{"formula": "U (473 K)", "source": "experimental", "thermal conductivity [W/(m K)]": 31}
{"formula": "S (orthorhombic, 273 K)", "source": "experimental", "thermal conductivity [W/(m K)]": 0.29}